By experiment, one obtains for ZrO2 (P21/c, at 589 nm, baddeleyite, natural mineral, 2.4 wt% HfO2, least principal value) a refractive index of 2.21. By experiment, one obtains for TiO2 (at 589 nm, anatase, along c) a refractive index of 2.493. Measurements on Fe2(SO4)3(H2O)7 (at 589 nm, kornelite, greatest principal value) yield a refractive index of 1.64. Measurements on NH4Al2(PO4)2(OH)(H2O)2.5 (at 589 nm, least principal value) yield a refractive index of 1.564. By experiment, one obtains for CdS (at 589.3 nm, along c) a refractive index of 2.52. Measurements on CaMgSi2O6 (at 589 nm, diopside, middle principal value) yield a refractive index of 1.6745. Measurements on La2(SO4)3(H2O)9 (at 589 nm, along c, 298 K) yield a refractive index of 1.569. Measurements on As2S3 (amorphous, infrared) yield a refractive index of 2.41.